Experimental results

Yb (cF4 (Cu type), to hP3 (Nd type), 298 K) by measurement -> transition pressure 98 GPa
NiCoCr (fcc, to hcp, methanol-ethanol medium) by measurement -> transition pressure 45 GPa
Al (Fm-3m, fcc, to hcp, dynamic compression, T approximate, 830 K) by measurement -> transition pressure 216 GPa
NaCl (Fm-3m, rocksalt (B1), to CsCl structure (B2), approximate, 298 K) by measurement -> transition pressure 30 GPa
C (graphite, to cubic diamond, shock compression of pyrolytic graphite, approximate) by measurement -> transition pressure 50 GPa
Si (Fd-3m, diamond (Si I), to beta-Sn structure (Si II), approximate) by measurement -> transition pressure 11 GPa
Bi (upper transition, not from the ambient phase, 298 K) by measurement -> transition pressure 7.7 GPa
KHSO4 (between modifications III and IV, 324.6 K) by measurement -> transition pressure 0.5884 GPa
Nd (hP3-Nd, to mC4, 298 K) by measurement -> transition pressure 75 GPa
PbF2 (Fm-3m, β (fluorite), to α (orthorhombic PbCl2 type), hydrostatic, sluggish) by measurement -> transition pressure 0.4 GPa
CdGa2Se4 (defect chalcopyrite, to rock-salt structure, loss of Raman signal) by measurement -> transition pressure 20.9 GPa
NaCl (on increasing pressure, 298 K) by measurement -> transition pressure 29.6 GPa
Tm (hR9, to hP4) by measurement -> transition pressure 32 GPa
Ba (I, to phase II, 298 K) by measurement -> transition pressure 5.53 GPa
FeS (orthorhombic, to monoclinic, onset on compression, 298 K) by measurement -> transition pressure 9 GPa
Br2 (molecular solid, molecular dissociation to monatomic structure) by measurement -> transition pressure 80 GPa